Measured properties

In the laboratory, GaAs (n-type, NH4OH:H2O cleaned, contact annealed at 350 C, with Ti) shows a Schottky barrier for electrons of 0.82 eV.

According to lab measurements, Si (n-type, approximate typical value, thin silicide layer forms at interface, with Ni) has a Schottky barrier for electrons of 0.66 eV.

According to lab measurements, Si (n-type, with Au) has a Schottky barrier for electrons of 0.82 eV.

In the laboratory, SiC (P63mc, (0001) face, 6H, n-type epitaxial, oxidation and HF etch treated surface, with Ti, 298 K) shows a Schottky barrier for electrons of 0.5 eV.

In the laboratory, Si ((100) face, extrapolated to 0 K, lightly doped n-type, with Cu, 0 K) shows a Schottky barrier for electrons of 0.65 eV.

According to lab measurements, GaAs (film, 1e+16 carriers per cm³, MOCVD-grown GaAs, metal deposited in UHV, with Cu) has a Schottky barrier for electrons of 0.99 eV.

According to lab measurements, Si ((111) face, CH3-terminated n-Si, with Hg) has a Schottky barrier for electrons of 0.91 eV.

In the laboratory, Si ((111) face, n-type, chemically prepared surface with residual oxide, after aging, with Au) shows a Schottky barrier for electrons of 0.81 eV.

According to lab measurements, ZnO (diode under 10 uW/cm2 illumination, ideality factor 1.71, with Ag) has a Schottky barrier for electrons of 0.69 eV.

In the laboratory, GaAs ((110) face, n-type, AC surface, with Pt, 300 K) shows a Schottky barrier for electrons of 0.94 eV.

In the laboratory, SiC (4H, n-type, Si-face, with Au) shows a Schottky barrier for electrons of 1.8 eV.

In the laboratory, Si (n-type, with CrSi2) shows a Schottky barrier for electrons of 0.57 eV.

According to lab measurements, SiC (P63mc, (000-1) face, 6H, n-type, C-face, as-deposited contact, with Al) has a Schottky barrier for electrons of 0.84 eV.

In the laboratory, Si ((100) face, n-type, with PtSi) shows a Schottky barrier for electrons of 0.87 eV.

According to lab measurements, SiC (P63mc, (0001) face, 6H, n-type, centre of local barrier distribution, diode with ideality factor 1.49, with Pd) has a Schottky barrier for electrons of 1.3 eV.

In the laboratory, Ge (n-type, highest reported value, with In, 300 K) shows a Schottky barrier for electrons of 0.64 eV.

According to lab measurements, GaN (ion sputtered and annealed surface, with Mg) has a Schottky barrier for electrons of 0.77 eV.

According to lab measurements, ZnO ((000-1) face, O-polar, ideality factor 1.36, with Ir) has a Schottky barrier for electrons of 0.64 eV.

According to lab measurements, GaAs (film, 1e+16 carriers per cm³, n-type epilayer, effective barrier without image-force correction, Pt electron-beam deposited at 10 A/s unshielded from stray electrons, ideality factor 1.05, with Pt, 298 K) has a Schottky barrier for electrons of 0.97 eV.

In the laboratory, Ge (n-type, sputtered nitride with 54.2% N, with TaN) shows a Schottky barrier for electrons of 0.22 eV.

In the laboratory, SiC (P63mc, 4H, C-face, hydrogen-terminated before metallization, with Ti) shows a Schottky barrier for electrons of 1.2 eV.

According to lab measurements, SiC (P63mc, 6H, n-type, with Hf) has a Schottky barrier for electrons of 0.97 eV.

According to lab measurements, SiC (P63mc, film, (0001) face, 4H, n-type, as deposited, non-ideal diode (ideality factor 1.35), with Pd) has a Schottky barrier for electrons of 1.2 eV.

In the laboratory, SiO2 (amorphous, film, thermal oxide on (100) Si, with Ni) shows a Schottky barrier for electrons of 3.7 eV.

According to lab measurements, Si ((111) face, clean cleaved surface, with Fe) has a Schottky barrier for electrons of 0.63 eV.

In the laboratory, GaAs ((110) face, n-type, cleaved in situ, with Cu) shows a Schottky barrier for electrons of 0.87 eV.

According to lab measurements, Si (n-type, approximate, with PtSi) has a Schottky barrier for electrons of 0.9 eV.

In the laboratory, Al2O3 (amorphous, film, ALD film on (100) Si, not crystallized, with Ni) shows a Schottky barrier for electrons of 3.5 eV.

In the laboratory, Si ((111) face, n-type, with Cr) shows a Schottky barrier for electrons of 0.52 eV.

According to lab measurements, Si ((001) face, laterally homogeneous, image-force corrected, with TiSi2) has a Schottky barrier for electrons of 0.62 eV.

According to lab measurements, GaAs ((110) face, 1e+17 carriers per cm³, n-type, Si-doped, UHV-cleaved, annealed at 840 K after Al deposition, with Al) has a Schottky barrier for electrons of 0.9 eV.

In the laboratory, ZnO ((0001) face, chemically cleaned, air exposed, highest value; ideality factor 1.08, with Ag) shows a Schottky barrier for electrons of 1.1 eV.